[measured] Si (effective, concentration-dependent; As diffusing into initially As-free Si, at surface As concentration about 2.6e20 cm-3, for As, 1221 K): diffusion coefficient = 1.8e-14 cm²/s